{"formula": "Co0.8Ni0.2 (P63/mmc, hcp, K1 (Ku1), minor fcc phase present)", "source": "measured", "magnetic anisotropy constant [MJ/m³]": 0.17}
{"formula": "Fe0.25Co0.25Ni0.5 (473 K)", "source": "measured", "magnetic anisotropy constant [MJ/m³]": 0.0004}
{"formula": "Fe0.5Ni0.5 (293 K)", "source": "measured", "magnetic anisotropy constant [MJ/m³]": 0.0033}
{"formula": "Ni (Fm-3m, fcc, K1, 298 K)", "source": "measured", "magnetic anisotropy constant [MJ/m³]": -0.0056}
{"formula": "CuFe2O4 (slow-cooled)", "source": "measured", "magnetic anisotropy constant [MJ/m³]": -0.006}
{"formula": "Mn1.6Fe1.4O4 (195 K)", "source": "measured", "magnetic anisotropy constant [MJ/m³]": -0.0052}
{"formula": "Co (hcp, approximate, uniaxial)", "source": "measured", "magnetic anisotropy constant [MJ/m³]": 0.5}
{"formula": "Bi0.2Ca2.8Fe3.35V1.4Sc0.25O12 (garnet, 293 K)", "source": "measured", "magnetic anisotropy constant [MJ/m³]": -4.6e-05}
{"formula": "CoPt (K1)", "source": "measured", "magnetic anisotropy constant [MJ/m³]": 4.9}
{"formula": "CoFe2O4 (cubic, K1, 298 K)", "source": "measured", "magnetic anisotropy constant [MJ/m³]": 0.2}
{"formula": "BaFe18O27 (P63/mmc, polycrystal, W, K1, crystal-oriented sample, 293 K)", "source": "measured", "magnetic anisotropy constant [MJ/m³]": 0.3}
{"formula": "Fe0.105Co0.397Ni0.498 (K1; composition converted from mass %, 671 K)", "source": "measured", "magnetic anisotropy constant [MJ/m³]": -0.0009}
{"formula": "Y2Fe14B (tetragonal)", "source": "measured", "magnetic anisotropy constant [MJ/m³]": 1.1}
{"formula": "Fe2B (magnitude only)", "source": "measured", "magnetic anisotropy constant [MJ/m³]": 0.43}
{"formula": "Co (Fm-3m, fcc, K1, 773 K)", "source": "measured", "magnetic anisotropy constant [MJ/m³]": -0.023}
{"formula": "YCo5 (P6/mmm, CaZn5 type, uniaxial, easy axis c, 298 K)", "source": "measured", "magnetic anisotropy constant [MJ/m³]": 5.7}
{"formula": "Co0.0755Mg0.75Mn0.53Fe1.71O4.0355 (Fd-3m, spinel, K1, 293 K)", "source": "measured", "magnetic anisotropy constant [MJ/m³]": -0.0007}
{"formula": "Fe0.15Co0.25Ni0.6 (473 K)", "source": "measured", "magnetic anisotropy constant [MJ/m³]": -0.001}
{"formula": "BaFe12O19 (298 K)", "source": "measured", "magnetic anisotropy constant [MJ/m³]": 0.25}
{"formula": "BaCo1.5Fe16.5O27 (hexagonal, K1, 298 K)", "source": "measured", "magnetic anisotropy constant [MJ/m³]": -0.066}
{"formula": "Y3Fe5O12 (garnet, K1, approximate value, 298 K)", "source": "measured", "magnetic anisotropy constant [MJ/m³]": -0.0006}
{"formula": "YCo5 (P6/mmm, CaCu5 type, K1, 4.2 K)", "source": "measured", "magnetic anisotropy constant [MJ/m³]": 7.4}
{"formula": "Dy (uniaxial, 4.2 K)", "source": "measured", "magnetic anisotropy constant [MJ/m³]": -55}
{"formula": "Ni48.8Mn29.7Ga21.5 (14M martensite (seven-layer modulated))", "source": "measured", "magnetic anisotropy constant [MJ/m³]": 0.16}
{"formula": "YCo5 (P6/mmm, CaCu5 type, total magnetocrystalline anisotropy energy, uniaxial, from 17 T saturation field, 4.2 K)", "source": "measured", "magnetic anisotropy constant [MJ/m³]": 7.3}
{"formula": "Ni (K1, with K2 taken as 0, 298 K)", "source": "measured", "magnetic anisotropy constant [MJ/m³]": -0.0058}
{"formula": "Ni (K1 from magnitude only, higher anisotropy constants neglected, 408 K)", "source": "measured", "magnetic anisotropy constant [MJ/m³]": -0.00038}
{"formula": "Co (hexagonal, 0 K)", "source": "measured", "magnetic anisotropy constant [MJ/m³]": 0.68}
{"formula": "Y2Fe14B (tetragonal, uniaxial anisotropy energy, 298 K)", "source": "measured", "magnetic anisotropy constant [MJ/m³]": 1}
{"formula": "Fe (473 K)", "source": "measured", "magnetic anisotropy constant [MJ/m³]": 0.03}
{"formula": "SrFe12O19 (M-type hexagonal ferrite, flame-fusion crystal, SrO:Fe2O3 1:6.3, 5% Fe2+)", "source": "measured", "magnetic anisotropy constant [MJ/m³]": 0.34}
{"formula": "Yb2Co17 (Ku, easy axis c (cone))", "source": "measured", "magnetic anisotropy constant [MJ/m³]": 0.38}